Experimental results

Experiment gives AlAs (F-43m, sphalerite, 293 K) a density of 3.7 g/cm³.
Experiment gives HgS (cinnabar) a density of 8 g/cm³.